Measured properties

Measurements on NaClO4 (2p, for Cl) yield a core-level binding energy of 208.7 eV.

By experiment, one obtains for NaCl (Na 1s, for Na) a core-level binding energy of 1071.4 eV.